Laboratory data

[experimental] Zn (173 K): resistivity = 2.9 μΩ cm
[experimental] Pd (fcc, 273 K): resistivity = 9.766 μΩ cm
[experimental] Co56B32C12 (amorphous, 298 K): resistivity = 438 μΩ cm
[experimental] Au: resistivity = 2.205 μΩ cm
[experimental] Li (printed as conductivity, 273 K): resistivity = 8.55 μΩ cm
[experimental] Mg (in the basal plane): resistivity = 4.6 μΩ cm
[experimental] Ga (given as electrical conductivity, 300 K): resistivity = 14 μΩ cm
[experimental] Ti (P63/mmc, hcp (α), along c, 500 K): resistivity = 89.3 μΩ cm